{"formula": "MnS (Fm-3m, rock salt, 298 K)", "source": "experimental", "density [g/cm³]": 4.0546}
{"formula": "FeCO3 (siderite)", "source": "experimental", "density [g/cm³]": 3.94}
{"formula": "Yb3Al5O12 (Ia-3d, garnet)", "source": "experimental", "density [g/cm³]": 6.62}
{"formula": "Al2SiO5 (Pnma, sillimanite, printed as specific gravity)", "source": "experimental", "density [g/cm³]": 3.23}
{"formula": "KCl (printed as relative density)", "source": "experimental", "density [g/cm³]": 1.984}
{"formula": "NH4H2PO4 (tetragonal)", "source": "experimental", "density [g/cm³]": 1.803}
{"formula": "K2S2O8 (triclinic)", "source": "experimental", "density [g/cm³]": 2.477}
{"formula": "K2MnCl4(H2O)2 (I4/mmm, tetragonal)", "source": "experimental", "density [g/cm³]": 2.28}
{"formula": "Ag2SO3", "source": "experimental", "density [g/cm³]": 5.4}
{"formula": "MnTiO3 (pyrophanite)", "source": "experimental", "density [g/cm³]": 4.5}
{"formula": "Na0.825Ca0.172K0.003Al1.172Si2.828O8 (oligoclase, natural)", "source": "experimental", "density [g/cm³]": 2.646}
{"formula": "Hg3Pb16Sb18S46 (marrucciite, monoclinic, calculated from X-ray cell)", "source": "experimental", "density [g/cm³]": 6.055}
{"formula": "Cu7S4 (anilite)", "source": "experimental", "density [g/cm³]": 5.68}
{"formula": "Al23O27N5 (ceramic, γ-AlON)", "source": "experimental", "density [g/cm³]": 3.671}
{"formula": "CrN (fcc)", "source": "experimental", "density [g/cm³]": 6.14}
{"formula": "Ca(Sm0.5Ta0.5)O3 (perovskite-type)", "source": "experimental", "density [g/cm³]": 6.362}
{"formula": "Sm (hexagonal)", "source": "experimental", "density [g/cm³]": 7.52}
{"formula": "Pu (given as specific gravity)", "source": "experimental", "density [g/cm³]": 19.82}
{"formula": "Sr (Fm-3m, α, fcc (A1), 298 K)", "source": "experimental", "density [g/cm³]": 2.577}
{"formula": "GeI4 (299 K)", "source": "experimental", "density [g/cm³]": 4.322}
{"formula": "MgS2O6(H2O)6", "source": "experimental", "density [g/cm³]": 1.666}
{"formula": "Rb3(AlS2)3(GeS2)7 (calculated from X-ray cell, 190 K)", "source": "experimental", "density [g/cm³]": 2.866}
{"formula": "Sb (metallic)", "source": "experimental", "density [g/cm³]": 6.58}
{"formula": "Na3Li3Al2F12 (cryolithionite)", "source": "experimental", "density [g/cm³]": 2.78}
{"formula": "Mg3(AsO4)2(H2O)8 (C2/m, hörnesite, calculated from X-ray cell)", "source": "experimental", "density [g/cm³]": 2.602}
{"formula": "RhF5 (P21/c)", "source": "experimental", "density [g/cm³]": 3.95}
{"formula": "NaAl(AsO4)F (durangite, monoclinic, calculated from X-ray cell)", "source": "experimental", "density [g/cm³]": 3.915}
{"formula": "Mg3Al2Si3O12 (Ia-3d, pyrope (garnet), 296 K)", "source": "experimental", "density [g/cm³]": 3.564}
{"formula": "MgSiO3 (Pbca, enstatite)", "source": "experimental", "density [g/cm³]": 3.22}
{"formula": "Ti2GeC (P63/mmc, H-phase, X-ray density)", "source": "experimental", "density [g/cm³]": 5.64}
{"formula": "Ni6Fe2(OH)16CO3(H2O)4 (reevesite)", "source": "experimental", "density [g/cm³]": 2.88}
{"formula": "Re3Ta (approximate)", "source": "experimental", "density [g/cm³]": 19.3}